Some typical values of the band gap are 0.07 eV for zirconium pentatelluride and 0 eV for HfZr₂.